Laboratory data

| compound | density [g/cm³], measured |
|---|---|
| CrPO4(H2O)6 (triclinic) | 2.1 |
| Nd4GaSbS9 (orthorhombic, X-ray density) | 5.1 |
| Hg (solid, solid at melting point, 234.3 K) | 14 |
| Gd2O2S (ceramic, hexagonal, Pr, Ce, F-doped) | 7.3 |
| TiB2 (ceramic, true specific gravity) | 4.5 |
| BeAl2O4 (olivine, 298 K) | 3.7 |
| U6Mn (theoretical density) | 17 |
| IrBr3 (powder, 293 K) | 6.5 |
| MgCO3 (R-3c, magnesite, calculated from unit cell) | 3 |
| Sn (white, 293.15 K) | 7.3 |
| AmF3 (P-3c1, LaF3 type) | 9.5 |
| Mg (hexagonal, 293 K) | 1.7 |